Reported measurements

composition	thermal conductivity (experimental) [W/(m K)]
Al (99.996% purity, 298 K)	235
TlBr (Pm-3m, 300 K)	0.59
Cu2SiS3 (high-temperature, 300 K)	2.3
ZrN (total, electronic plus lattice, 298 K)	47
Al6Si2O13 (mullite)	5.9
CaO (ceramic, dense, fine-grained, typical value, 773 K)	8.7
Cu (polycrystal)	386
Au0.504Ag0.496 (approximate; composition converted from weight percent, 273 K)	61
GdAlO3 (ceramic, 1373 K)	3.7
Nb2SnC (298 K)	18
Ag (99.999% pure, annealed, 150 K)	410
SiO2 (hexagonal, in the basal plane, 298 K)	6.8